Laboratory data

NaBrO3 (cubic, 298 K) was studied experimentally, and its standard entropy equals 131 J/(mol K).
As measured, ZrN (298 K) is found to have a standard entropy of 38.9 J/(mol K).
Mg(OH)2 (298 K) was studied experimentally, and its standard entropy equals 64 J/(mol K).
As measured, MoSi2 (I4/mmm, tetragonal, 298.15 K) is found to have a standard entropy of 65 J/(mol K).
SbCl3 (298.15 K) was studied experimentally, and its standard entropy equals 183.3 J/(mol K).
KNO2 (orthorhombic, 298.15 K) was studied experimentally, and its standard entropy equals 152.09 J/(mol K).
Na (298 K) was studied experimentally, and its standard entropy equals 51.34 J/(mol K).
As measured, Fe2ZnO4 (cubic) is found to have a standard entropy of 152 J/(mol K).
As measured, MgFe2O4 (298 K) is found to have a standard entropy of 123.9 J/(mol K).
FeS (alpha, 298 K) was studied experimentally, and its standard entropy equals 60.3 J/(mol K).
As measured, BeCl2 (orthorhombic β, 298 K) is found to have a standard entropy of 75.8 J/(mol K).
As measured, Ca(H2PO4)2(H2O) (triclinic) is found to have a standard entropy of 260 J/(mol K).